Measured properties

According to lab measurements, Pb (chemical lead, commercial purity, 298 K) has a resistivity of 21 μΩ cm.

According to lab measurements, Pb2Ru2O6.5 (ceramic, pyrochlore, electrical conductivity, solid-state synthesis, 573 K) has a resistivity of 633 μΩ cm.

According to lab measurements, Pt0.958W0.042 (nominal composition, converted from wt%) has a resistivity of 36 μΩ cm.

In the laboratory, Cu (298 K) shows a resistivity of 1.7 μΩ cm.